Measured properties

- K1.4Na2.6P2O7 (solid solution at melting minimum): melting point (experimental) 875 °C
- Al11Cr2 (incongruent): melting point (experimental) 1000 °C
- TiO2 (at 21.3 kPa): melting point (experimental) 1870 °C
- Pb: melting point (experimental) 327.4 °C
- AsI3: melting point (experimental) 140 °C
- NaCl (halite): melting point (experimental) 801 °C
- Pt0.826Rh0.174: melting point (experimental) 1847 °C
- CsSnI3: melting point (experimental) 452 °C
- Ni (commercially pure, low carbon): melting point (experimental) 1450 °C
- KCoCl3: melting point (experimental) 343 °C
- Ca(ClO)2(H2O)3: melting point (experimental) 86 °C
- PI3 (hexagonal): melting point (experimental) 61 °C
- Rn (freezing point seen by colour change): melting point (experimental) -71 °C
- Na2SO4(H2O)10 (incongruent, to anhydrous salt and solution): melting point (experimental) 32.383 °C
- CsCl: melting point (experimental) 640 °C
- Nd (cubic): melting point (experimental) 1024 °C